Laboratory data

Researchers measured Ti (P63/mmc, α (hcp), 293 K) and found that its shear modulus is 46 GPa.

When Fe2SiO4 (fayalite (olivine)) is measured, the shear modulus is 51 GPa.

When Ag is measured, the shear modulus is 29 GPa.

Researchers measured Fe (298 K) and found that its shear modulus is 77 GPa.

Researchers measured Be (P63/mmc) and found that its shear modulus is 150 GPa.

Researchers measured Yb (Fm-3m, fcc) and found that its shear modulus is 9.9 GPa.

Researchers measured Al2O3 (ceramic, 99.8% alumina, sintered, not fully dense) and found that its shear modulus is 145 GPa.

Researchers measured Ru (298 K) and found that its shear modulus is 175 GPa.

When MgO (periclase, Hill average from single-crystal moduli, 298 K) is measured, the shear modulus is 131 GPa.

Researchers measured Ba8Al15Si31 (clathrate, sample B, 298 K) and found that its shear modulus is 42 GPa.

When Cu0.729Al0.043Zn0.228 (solid solution) is measured, the shear modulus is 40 GPa.

When SnO2 is measured, the shear modulus is 102 GPa.